Measured properties

## SiC (293 to 1273 K)
Lab-measured results
linear thermal expansion coefficient: 5.2 10⁻⁶/K

## Ag (575.75 K)
Lab-measured results
linear thermal expansion coefficient: 21.6 10⁻⁶/K

## SiO2 (quartz)
Lab-measured results
linear thermal expansion coefficient: 10 10⁻⁶/K

## Pd (1100 K)
Lab-measured results
linear thermal expansion coefficient: 16.3 10⁻⁶/K

## SiO2 (α-quartz, along c, 844 K)
Lab-measured results
linear thermal expansion coefficient: 84 10⁻⁶/K

## As (rhombohedral, along a, 293 to 673 K)
Lab-measured results
linear thermal expansion coefficient: 0 10⁻⁶/K

## AlN (hexagonal)
Lab-measured results
linear thermal expansion coefficient: 5 10⁻⁶/K

## Be (P63/mmc, hcp)
Lab-measured results
linear thermal expansion coefficient: 12.4 10⁻⁶/K

## MgO (ceramic, 773 to 1273 K)
Lab-measured results
linear thermal expansion coefficient: 15.3 10⁻⁶/K

## Re (P63/mmc, hcp, 293 to 373 K)
Lab-measured results
linear thermal expansion coefficient: 6.6 10⁻⁶/K

## La0.6Sr0.4CoO3 (perovskite)
Lab-measured results
linear thermal expansion coefficient: 20.5 10⁻⁶/K

## S (crystalline, mean over directions, 313 K)
Lab-measured results
linear thermal expansion coefficient: 64.13 10⁻⁶/K

## Y2O3 (ceramic, melt-solidified, 14.8% porosity, 293 to 1073 K)
Lab-measured results
linear thermal expansion coefficient: 7.3 10⁻⁶/K

## Pu (Fm-3m, delta, fcc, high-temperature phase, not at room temperature)
Lab-measured results
linear thermal expansion coefficient: -8.6 10⁻⁶/K

## Ni (polycrystal, fcc, 99.97% min purity commercial nickel, 294 to 366 K)
Lab-measured results
linear thermal expansion coefficient: 13.3 10⁻⁶/K

## Ba(Mg0.3333Ta0.6667)O3 (1423 K)
Lab-measured results
linear thermal expansion coefficient: 11 10⁻⁶/K

## Mg (hcp, 293 to 373 K)
Lab-measured results
linear thermal expansion coefficient: 26.1 10⁻⁶/K

## SiC (473 to 1273 K)
Lab-measured results
linear thermal expansion coefficient: 4.5 10⁻⁶/K

## PrB6 (mean from 293 K to the range 773-1073 K)
Lab-measured results
linear thermal expansion coefficient: 7.5 10⁻⁶/K

## Al2TiO5 (ceramic, microcracked, sintered 2 h at 1600 C, 298 to 1373 K)
Lab-measured results
linear thermal expansion coefficient: -0.4 10⁻⁶/K

## SiC (100 K)
Lab-measured results
linear thermal expansion coefficient: 0.14 10⁻⁶/K

## Hg (solid, in the basal plane, 153 K)
Lab-measured results
linear thermal expansion coefficient: 37.5 10⁻⁶/K

## TaSi2 (300 to 1273 K)
Lab-measured results
linear thermal expansion coefficient: 8.85 10⁻⁶/K

## CaAl2O4 (273 to 1073 K)
Lab-measured results
linear thermal expansion coefficient: 6.5 10⁻⁶/K

## ThCl4 (I41/a, tetragonal, 293 to 423 K)
Lab-measured results
linear thermal expansion coefficient: 30 10⁻⁶/K

## Al (294 to 589 K)
Lab-measured results
linear thermal expansion coefficient: 25.6 10⁻⁶/K

## Ba0.25Sr0.75NdCoCuO6 (double perovskite, oxygen-deficient (O6-delta), wide-range average, may include chemical expansion, 298 to 1173 K)
Lab-measured results
linear thermal expansion coefficient: 17 10⁻⁶/K

## Fe (α, 100 K)
Lab-measured results
linear thermal expansion coefficient: 5.7 10⁻⁶/K

## BeAl2O4 (chrysoberyl, Cr-doped (alexandrite), along a)
Lab-measured results
linear thermal expansion coefficient: 5.9 10⁻⁶/K

## Fe (99.9+% purity, 293 K)
Lab-measured results
linear thermal expansion coefficient: 11.75 10⁻⁶/K

## CaMgSiO4 (monticellite)
Lab-measured results
linear thermal expansion coefficient: 10.8 10⁻⁶/K

## Al2O3 (ceramic, 99.9% pure, MgO-doped, under 0.1% porosity)
Lab-measured results
linear thermal expansion coefficient: 8 10⁻⁶/K